Experimental results

According to lab measurements, UN (polycrystal, plasma-melted, about 800 ppm oxygen) has a Néel temperature of 50 K.
According to lab measurements, GdBa2Cu3O7 (polycrystal, 123 structure, oxygen content 7-δ) has a Néel temperature of 2.2 K.
According to lab measurements, Tl3Fe2S4 (orthorhombic) has a Néel temperature of 90 K.
In the laboratory, Mn3.67Sn (P63/mmc, Ni3Sn type, approximate, broad susceptibility maximum, tentative assignment) shows a Néel temperature of 365 K.
According to lab measurements, UNiGe2 (Cmcm, CeNiGe2 type, orthorhombic, sample contains UNi2Ge2 secondary phase) has a Néel temperature of 45 K.
In the laboratory, PbFe0.5Ta0.5O3 (approximate) shows a Néel temperature of 150 K.
According to lab measurements, MnOOH (P21/m, monoclinic) has a Néel temperature of 40 K.
According to lab measurements, ErNi2B2C (11B-enriched, spin-density-wave order) has a Néel temperature of 6 K.
According to lab measurements, DyH2 (Fm-3m, β, CaF2 type) has a Néel temperature of 3.5 K.
In the laboratory, Yb2Ge2O7 (polycrystal, pyrochlore) shows a Néel temperature of 0.62 K.
In the laboratory, TlFe3(SO4)2(OH)6 (jarosite) shows a Néel temperature of 64 K.
According to lab measurements, Th0.71U0.29Co2Ge2 (I4/mmm, polycrystal, ThCr2Si2 type, U moments order; Co moments order ferromagnetically at lower temperature) has a Néel temperature of 160 K.